Reported measurements

Experiment gives KCl (powder, at 63 MHz, powder value converted to compact solid, 291 K) a static permittivity of 4.8.
Experiments find that FeCO3 (siderite, natural mineral) has a static permittivity of 6.8.
Experiment gives (PbZn0.3333Nb0.6667O3)0.93(PbTiO3)0.07 (eps33, constant stress, along poling axis) a static permittivity of 3180.
Experiments find that (AlF)2SiO4 (topaz, at 7 kHz, along a, 297 K) has a static permittivity of 6.6.
Experiments find that (NH4)2SO4 (small alternating voltage, along a, 298 K) has a static permittivity of 10.
Experiments find that Mg3(VO4)2 (Cmce, ceramic, orthorhombic, at microwave frequency) has a static permittivity of 9.1.
Experiments find that AlN (bulk, average value) has a static permittivity of 8.9.
Experiment gives MgO (at 10 GHz, 77 K) a static permittivity of 10.
Experiments find that Na0.02Ca0.98Al1.98Si2.02O8 (plagioclase, radio frequencies, natural mineral) has a static permittivity of 7.1.
Experiments find that LiAlSiO4 (ceramic, β-eucryptite, 99% dense, sintered with 3% Li2O-GeO2 glass) has a static permittivity of 5.5.
Experiments find that Be3Al2Si6O18 (beryl, shortest charging time, along c) has a static permittivity of 6.2.
Experiment gives BaSO4 (barite, static (infinite wavelength), along c) a static permittivity of 7.7.
Experiment gives La0.63Zr0.37O2 (film, at 1 MHz, annealed film) a static permittivity of 9.5.
Experiments find that Na0.97Ca0.03Al1.03Si2.97O8 (albite, radio frequencies, natural mineral) has a static permittivity of 5.6.
Experiments find that SiC has a static permittivity of 11.
Experiment gives AlN (film, reactively evaporated) a static permittivity of 8.5.